Experimental results

Task: give the experimental result for GaAs (F-43m, zinc blende, 300 K).
Answer: band gap 1.38 eV

Q: What band gap has been measured for In0.70Ga0.30As0.66P0.34?
A: 0.92 eV.

Task: give the experimental result for Ga0.85In0.15As0.11Sb0.89 (film, photoluminescence).
Answer: band gap 0.57 eV

Q: What band gap has been measured for InP (direct, extrapolated to 0 K (Varshni fit), 0 K)?
A: 1.42 eV.

Task: give the experimental result for S (298 K).
Answer: band gap 2.65 eV

Task: give the experimental result for Sc2O3 (Ia-3, bixbyite).
Answer: band gap 6.3 eV

Task: give the experimental result for NaNbO3 (electrospun nanofibres).
Answer: band gap 3.4 eV

Q: What band gap has been measured for S (Fddd, α)?
A: 3.8 eV.

Q: What band gap has been measured for Si3N4 (Fd-3m, c (cubic))?
A: 4.8 eV.

Q: What band gap has been measured for Ga2O3 (C2/m, β, Cr-doped, n-type)?
A: 4.7 eV.

Task: give the experimental result for Cs2MgSn3Se8 (orthorhombic).
Answer: band gap 1.92 eV

Task: give the experimental result for In0.33Sm3GeS7 (hexagonal).
Answer: band gap 2.36 eV

Q: What band gap has been measured for BeSe?
A: 4.2 eV.

Q: What band gap has been measured for Bi12GeO20 (I23, photoconductivity)?
A: 3.25 eV.

Q: What band gap has been measured for FeSi2 (Cmce, β, pseudo-direct, approximate)?
A: 0.87 eV.

Q: What band gap has been measured for PbSe (cubic)?
A: 0.28 eV.

Q: What band gap has been measured for BiSI (film, direct)?
A: 1.57 eV.

Task: give the experimental result for ZnS (extrapolated to 0 K, Varshni fit, 0 K).
Answer: band gap 3.84 eV

Q: What band gap has been measured for Sb2Te3 (R-3m, tetradymite type)?
A: 0.22 eV.

Task: give the experimental result for CuInS2 (I-42d, chalcopyrite, 300 K).
Answer: band gap 1.53 eV

Q: What band gap has been measured for GaAs (direct, E0 interband transition, unimplanted, electron beam electroreflectance, 298 K)?
A: 1.44 eV.

Q: What band gap has been measured for Hg3Te2I2?
A: 1.93 eV.

Q: What band gap has been measured for Te (hexagonal)?
A: 0.33 eV.

Q: What band gap has been measured for Ga2O3 (β, monoclinic)?
A: 4.7 eV.